Reported measurements

composition & method & superconducting temperature [K] \\
\hline
Th3Rh4Sn13 (cubic) & experiment & 1.9 \\
EuBa2Cu3O7 (polycrystal, after thermal cycling, oxygen deficiency not determined) & experiment & 92.5 \\
URu2Si2 (tetragonal) & experiment & 1.2 \\
Na2CsC60 (primitive cubic) & experiment & 12 \\
NbN (Fm-3m, film, B1 (NaCl type), sputtered on substrate at 700 C) & experiment & 17.3 \\
Nb0.34Ti0.66 (Im-3m, β (bcc), 50 mass% Ti) & experiment & 8.5 \\
URu2Si2 & experiment & 1 \\
NbN (Fm-3m, film, B1, sputtered on sapphire) & experiment & 16 \\